Reported measurements

| compound | unit cell, lab-measured |
|---|---|
| Ho2Si2O7 (powder, type C (monoclinic)) | a = 6.875 Å, b = 9.184 Å, c = 4.697 Å |
| Li9Ga3(P2O7)3(PO4)2 (trigonal) | c = 13.583 Å |
| ZnO (P63mc, wurtzite, synthetic) | a = 3.249 Å, c = 5.205 Å |
| SmCl3(H2O)6 (monoclinic) | a = 9.6 Å, b = 6.61 Å, c = 8 Å |
| YbFe4P12 (Im-3, filled skutterudite) | a = 7.783 Å |
| Ni4W (I4/m, tetragonal b.c., ordered) | a = 5.73 Å, c = 3.553 Å |
| PuSi (FeB type) | a = 5.727 Å, b = 7.933 Å, c = 3.847 Å |
| Mo2C (cph (L'_3)) | a = 3.01 Å |
| Sr(H2O)6I2 (P321) | c = 4.29 Å |
| TiOsP (P-62m, ordered Fe2P type) | a = 6.285 Å, c = 3.625 Å |
| CuCeS2 (monoclinic) | a = 6.47 Å, b = 6.88 Å, c = 7.25 Å |
| Sr3Pr6(SiO4)6 (P63/m, apatite) | a = 9.611 Å, c = 7.144 Å |
| CuO (monoclinic) | a = 4.662 Å, b = 3.416 Å, c = 5.118 Å |
| LiAs (monoclinic) | a = 5.79 Å, b = 5.24 Å, c = 10.7 Å |
| PdCl2 (orthorhombic, infinite-chain form) | a = 3.81 Å, b = 3.34 Å, c = 11 Å |
| MgMnSiO4 (olivine, 297 K) | a = 4.818 Å, b = 10.447 Å, c = 6.13 Å |